Measured properties

In the laboratory, CaSn(BO3)2 (R-3, nordenskiöldine, dolomite type, natural mineral) shows a density of 4.2 g/cm³. According to lab measurements, Cu(ClO4)2(H2O)6 (monoclinic) has a density of 2.22 g/cm³.